Researchers measured Sb2O3 (amorphous, relative to SnO2 source, for Sb, 78 K) and found that its isomer shift is -11.35 mm/s.
Researchers measured SnCo2O4 (Fd-3m, polycrystal, inverse spinel, against BaSnO3, for Sn, 4.2 K) and found that its isomer shift is 0.216 mm/s.